Reported measurements

AgBiS2 (298 K) | measured | formation enthalpy -119 kJ/mol
WO3 (298 K) | measured | formation enthalpy -839 kJ/mol
LaAl2 (Fd-3m, MgCu2 type (C15), 298 K) | measured | formation enthalpy -150 kJ/mol
Ca3V2O8 (298 K) | measured | formation enthalpy -3780 kJ/mol
MnO (Fm-3m, rock-salt, 298 K) | measured | formation enthalpy -385 kJ/mol
PbCO3 (orthorhombic, 298 K) | measured | formation enthalpy -700 kJ/mol
P (red, triclinic, relative to white phosphorus, 298 K) | measured | formation enthalpy -18 kJ/mol
CaCO3 (orthorhombic) | measured | formation enthalpy -1210 kJ/mol
Ca(N3)2 | measured | formation enthalpy 15 kJ/mol
HgO (yellow, 298 K) | measured | formation enthalpy -90 kJ/mol
PdCl2 (298 K) | measured | formation enthalpy -190 kJ/mol
BaAl2O4 (hexagonal, 298 K) | measured | formation enthalpy -2320 kJ/mol
Ca3WO6 (298 K) | measured | formation enthalpy -2930 kJ/mol
PdBr2 (PdCl2 type) | measured | formation enthalpy -104 kJ/mol
FeO(OH) (α (goethite), 298 K) | measured | formation enthalpy -560 kJ/mol
Cu(IO3)2 (298 K) | measured | formation enthalpy -390 kJ/mol
In2S3 | measured | formation enthalpy -356 kJ/mol
VO2 (distorted TiO2 type) | measured | formation enthalpy -718 kJ/mol
Ca3Al2Si3O12 (grossular, 298 K) | measured | formation enthalpy -6620 kJ/mol
NH4Cl (solid, 298 K) | measured | formation enthalpy -315 kJ/mol
PaCl5 (298 K) | measured | formation enthalpy -1140 kJ/mol